Task: give the experimental result for CdTe.
Answer: heat of fusion 57.4 kJ/mol

Q: What heat of fusion has been measured for KBO2?
A: 23.7 kJ/mol.

Task: give the experimental result for ErCl3.
Answer: heat of fusion 32.6 kJ/mol

Task: give the experimental result for Na2MoO4.
Answer: heat of fusion 15.06 kJ/mol

Task: give the experimental result for Rb.
Answer: heat of fusion 2.3 kJ/mol

Task: give the experimental result for KBO2 (hexagonal).
Answer: heat of fusion 31.4 kJ/mol

Task: give the experimental result for CuCl2 (cI (high-temperature)).
Answer: heat of fusion 15.001 kJ/mol

Q: What heat of fusion has been measured for LiBO2?
A: 33.9 kJ/mol.

Task: give the experimental result for Si.
Answer: heat of fusion 50.6 kJ/mol

Q: What heat of fusion has been measured for Ba(OH)2?
A: 19.21 kJ/mol.

Q: What heat of fusion has been measured for Mg2Ga?
A: 24.36 kJ/mol.

Q: What heat of fusion has been measured for Na3Sb?
A: 77 kJ/mol.